Values from experiment

Measurements on Ca2SiO4 (Pnma, at 589 nm, γ, greatest principal value) yield a refractive index of 1.654.
By experiment, one obtains for TiO2 (I41/amd, anatase, average, white pigment) a refractive index of 2.55.